Values from experiment

Experiments find that TiO2 (film, at 550 nm, deposited at 30 C substrate) has a refractive index of 1.9.
Experiments find that Cs2Cd(SO4)2(H2O)6 (at 589 nm, monoclinic, greatest principal value) has a refractive index of 1.5.
Experiment gives Be3Al2Si6O18 (at 589 nm, beryl, birefringent) a refractive index of 1.6.
Experiments find that ZnO (at 589 nm, hexagonal, along c) has a refractive index of 2.